| formula | standard entropy [J/(mol K)], measured |
|---|---|
| Li2BeF4 (R-3, phenacite type, derived from emf and calorimetric data, 298.15 K) | 131 |
| CaAl2Si2O8 (P-1, anorthite, 298.15 K) | 199 |
| Pd4S (298 K) | 180 |
| NaNCS (rhombic, 298 K) | 113 |
| YbCl3 (C2/m, monoclinic, AlCl3 type, 298 K) | 169 |
| LaI3 (298 K) | 215 |
| Sn (white, tetragonal, 298 K) | 51 |
| KMnO4 (298 K) | 172 |
| Y (P63/mmc, hcp, 298 K) | 44 |
| NH4I (cubic, 298 K) | 117 |
| Be2SiO4 (rhombohedral, 298 K) | 64 |
| CsI (298 K) | 123 |
| Cs3AsO4 (298.15 K) | 284 |
| Ni6P5 (298 K) | 276 |
| CaCO3 (calcite, 298.15 K) | 92 |
| Na5Al3F14 (P4/mnc, chiolite, 298.15 K) | 484 |
| CuTl4Te3 (298 K) | 433 |
| K2B4O7 (298 K) | 208 |
| LiN3 | 72 |
| Mg2TiO4 (298 K) | 104 |
| NbO (298 K) | 46 |
| Se (black hexagonal) | 42 |
| Na (298 K) | 51 |
| GaI3 (298 K) | 204 |
| LiOH(H2O) | 71 |
| Sb2Te3 (298 K) | 246 |
| As2S3 (298 K) | 164 |
| La (298 K) | 57 |
| NaBr (cubic, 298 K) | 87 |
| Ca2P2O7 (α, 298 K) | 189 |
| Na3UO4 (cubic, 298 K) | 198 |
| W (Im-3m, bcc, 298 K) | 33 |